Values from experiment

formula & method & melting point [°C] \\
\hline
Mo8Ga41 (R-3, rhombohedral, V8Ga41 type, approximate; monoclinic phase found after cooling) & experiment & 833 \\
Li9Ga3(P2O7)3(PO4)2 (trigonal, incongruent) & experiment & 765 \\